{"formula": "SnS (P213, film, cubic)", "source": "measured", "optical gap [eV]": 1.67}
{"formula": "CdS (film, direct, chemical bath deposited, 100 nm thick, Tauc plot)", "source": "measured", "optical gap [eV]": 2.58}
{"formula": "GeTe (amorphous, film, optical absorption, 300 K)", "source": "measured", "optical gap [eV]": 0.7}
{"formula": "ZnO (film, direct, rough non-continuous spray-pyrolysed film from zinc chloride, Tauc plot)", "source": "measured", "optical gap [eV]": 3.25}
{"formula": "SnO2 (P42/mnm, film, rutile, 3 wt% Al-doped, direct Tauc plot, sol-gel nanocrystalline film, UV-visible Tauc plot)", "source": "measured", "optical gap [eV]": 3.95}
{"formula": "Ge15Se85 (amorphous, film, PECVD, as-deposited, contains hydrogen, Tauc plot)", "source": "measured", "optical gap [eV]": 2.0}
{"formula": "La2O3 (film, hexagonal, annealed at 600 °C, poorly crystallised, optical absorption)", "source": "measured", "optical gap [eV]": 5.2}
{"formula": "Al0.1Sn0.9O2 (P42/mnm, film, rutile, direct allowed, nominal 10% Al, sol-gel film, Tauc plot)", "source": "measured", "optical gap [eV]": 3.28}
{"formula": "TiO2 (I41/amd, film, anatase, sputtered coating on glass, annealed at 600 °C, Tauc plot)", "source": "measured", "optical gap [eV]": 3.15}
{"formula": "GaP0.76Sb0.24 (absorption spectra)", "source": "measured", "optical gap [eV]": 1.62}
{"formula": "ZnO (film, 7.3e+13 carriers per cm³, Ga-doped, n-type, sputtered)", "source": "measured", "optical gap [eV]": 3.37}
{"formula": "SiC (P63mc, 4H, indirect exciton gap, i.e. gap minus exciton binding energy, 4.2 K)", "source": "measured", "optical gap [eV]": 3.26}
{"formula": "NiO (film, 4 nm thick, HiPIMS with 25 µs pulses, UV-Vis-NIR spectrophotometry, 298 K)", "source": "measured", "optical gap [eV]": 4.17}
{"formula": "SnO2 (film, undoped, spin-coated, transmission Tauc plot)", "source": "measured", "optical gap [eV]": 3.95}
{"formula": "TiO2 (P42/mnm, rutile)", "source": "measured", "optical gap [eV]": 3.05}
{"formula": "Ga2O3 (film, e-beam evaporated under oxygen, on fused silica)", "source": "measured", "optical gap [eV]": 5.04}
{"formula": "In2O3 (film, direct, doped with 1.5 at% Eu (Eu/In in spray solution), Tauc plot)", "source": "measured", "optical gap [eV]": 4.09}
{"formula": "InN (P63mc, film, 7e+20 carriers per cm³, wurtzite, direct, Burstein-Moss shifted, oxygen-containing film, optical transmission)", "source": "measured", "optical gap [eV]": 1.99}
{"formula": "CdSe (film, direct, sputtered, annealed at 300 C, transmittance Tauc plot)", "source": "measured", "optical gap [eV]": 1.64}
{"formula": "V2O5 (powder, direct allowed transition)", "source": "measured", "optical gap [eV]": 2.31}
{"formula": "ZnO (film, direct, c-axis oriented, annealed at 300 C in air, Tauc plot, 298 K)", "source": "measured", "optical gap [eV]": 3.28}
{"formula": "Cu3BiS3 (film, direct allowed, annealed at 673 K, optical absorption Tauc plot)", "source": "measured", "optical gap [eV]": 1.58}
{"formula": "Sr0.6Ba0.4Nb2O6 (amorphous, film, Tauc-Lorentz fit, film on Si, spectroscopic ellipsometry)", "source": "measured", "optical gap [eV]": 3.74}
{"formula": "TiO2 (P42/mnm, rutile, direct Tauc plot, reduced crystal, Tauc plot)", "source": "measured", "optical gap [eV]": 3.02}